Reported measurements

- TiSb (P63/mmc, B8): unit cell (lab-measured) c = 6.29 Å
- BaCo2Fe16O27 (P63/mmc, W-type hexagonal ferrite): unit cell (lab-measured) a = 5.904 Å, c = 32.91 Å
- KZn4Ga5Se12 (rhombohedral, hexagonal axes): unit cell (lab-measured) a = 14.023 Å, c = 9.517 Å
- AgNMn3: unit cell (lab-measured) a = 4.025 Å